Experimental results

Task: give the experimental result for Ca2Ge (orthorhombic).
Answer: unit cell a = 9.07 Å, b = 7.73 Å, c = 4.83 Å

Task: give the experimental result for SrAl4O7 (α, monoclinic).
Answer: unit cell a = 13.039 Å, b = 9.011 Å, c = 5.536 Å

Q: What unit cell has been measured for Cu3AsS4?
A: a = 6.433 Å.

Q: What unit cell has been measured for (NH4)4HPMo11CoO39 (powder, monoclinic)?
A: a = 21.01 Å, c = 17.001 Å.

Q: What unit cell has been measured for Nd2Ti2O7?
A: c = 7.679 Å.

Q: What unit cell has been measured for CaMg(CO3)2 (R-3, dolomite, 299 K)?
A: a = 4.808 Å, c = 16.01 Å.

Task: give the experimental result for Er0.917Ni4.09B (P6/mmm, 298 K).
Answer: unit cell a = 14.84 Å, c = 6.919 Å

Q: What unit cell has been measured for BaCrO3 (P63/mmc, 6H)?
A: a = 5.627 Å, c = 13.69 Å.

Task: give the experimental result for Na0.48Bi0.48Ca0.04Ti0.96Hf0.04O3 (P4bm, ceramic, tetragonal perovskite P4bm, nominal composition, coexisting with R3c phase, 298 K).
Answer: unit cell a = 5.5 Å, c = 3.887 Å

Q: What unit cell has been measured for Pb0.56La0.3TiO3 (cubic)?
A: a = 3.916 Å.

Task: give the experimental result for ScH2 (fcc).
Answer: unit cell a = 4.783 Å

Task: give the experimental result for LiZr2(PO4)3 (low-temperature monoclinic NASICON phase).
Answer: unit cell a = 15.299 Å, b = 8.94 Å, c = 8.816 Å